Reported measurements

As measured, Cu2ZnSnSe4 (I-42m, stannite, 300 K) is found to have a unit cell of a = 5.688 Å, c = 11.341 Å. ZrSe2 (P-3m1, CdI2 type) was studied experimentally, and its unit cell equals a = 3.773 Å. BaY2F8 was studied experimentally, and its unit cell equals a = 6.935 Å, b = 10.457 Å, c = 4.243 Å. As measured, KRbCdMn(BeF4)3 (P213, langbeinite type) is found to have a unit cell of a = 10.22 Å. SrWO4 (tetragonal) was studied experimentally, and its unit cell equals a = 5.4 Å. NH4Ce(SO4)2(H2O)4 (monoclinic) was studied experimentally, and its unit cell equals a = 8.82 Å, b = 19.01 Å, c = 6.71 Å. ZrSiO4 (I41/amd, zircon, natural) was studied experimentally, and its unit cell equals a = 6.604 Å, c = 5.98 Å. As measured, Ca2Fe2O5 (orthorhombic) is found to have a unit cell of c = 5.58 Å. As measured, YB6 (Pm-3m, CaB6 type) is found to have a unit cell of a = 4.08 Å. MnB (FeB type (B27)) was studied experimentally, and its unit cell equals a = 5.56 Å, b = 2.98 Å, c = 4.15 Å. CdGa2Te4 (I-4) was studied experimentally, and its unit cell equals a = 6.081 Å, c = 11.79 Å. Ga (α, oC8, 298 K) was studied experimentally, and its unit cell equals a = 4.519 Å, b = 7.659 Å, c = 4.526 Å.